Values from experiment

[measured] EuErCuTe3 (KZrCuS3 type, 293 K): unit cell = a = 4.309 Å, b = 14.309 Å, c = 11.196 Å
[measured] Si (Fd-3m, diamond, 298 K): unit cell = a = 5.431 Å
[measured] Mg2Er (P63/mmc, MgZn2 type): unit cell = c = 9.736 Å
[measured] Ti1.023S2 (P-3m1, CdI2 type): unit cell = a = 3.409 Å, c = 5.694 Å